Reported measurements

| formula | density [g/cm³], lab-measured |
|---|---|
| La (α) | 6.19 |
| Zn (specific gravity 60F/60F) | 7.14 |
| KAlSi3O8 (feldspar) | 2.551 |
| Ge0.2Se0.8 (amorphous) | 4.358 |